- ZrC0.628 (293 K): thermal conductivity (experimental) 8.2 W/(m K)
- Sm (194 K): thermal conductivity (experimental) 11 W/(m K)
- AlN (ceramic, Y2O3-doped sintered substrate, grain-boundary second phases): thermal conductivity (experimental) 167.5 W/(m K)
- (NbSe4)3I (1.62 mm thick sample, about 20% absolute uncertainty, along c, 298 K): thermal conductivity (experimental) 17.5 W/(m K)
- Nb (973 K): thermal conductivity (experimental) 60 W/(m K)
- Mg2Sn (Fm-3m, antifluorite, lattice part): thermal conductivity (experimental) 5.9 W/(m K)
- Sn (300 K): thermal conductivity (experimental) 66.8 W/(m K)
- Ni (>99% pure): thermal conductivity (experimental) 80 W/(m K)
- MgO (ceramic, 673 K): thermal conductivity (experimental) 18 W/(m K)
- Pb (573 K): thermal conductivity (experimental) 32 W/(m K)
- Mo (2073 K): thermal conductivity (experimental) 87.9 W/(m K)
- TlCl (311 K): thermal conductivity (experimental) 0.753 W/(m K)
- K (298 K): thermal conductivity (experimental) 100.5 W/(m K)
- Si3N4 (ceramic, pressureless sintered, 298 to 1073 K): thermal conductivity (experimental) 13 W/(m K)
- Bi0.5Sb1.5Te3 (lattice part, p-type, in the basal plane, 298 K): thermal conductivity (experimental) 0.7 W/(m K)
- MgO (ceramic, 373 K): thermal conductivity (experimental) 38 W/(m K)